{"formula": "Y2.54Sm0.46Ga1.17Fe3.83O12 (film, garnet)", "source": "experimental", "Curie temperature [K]": 400}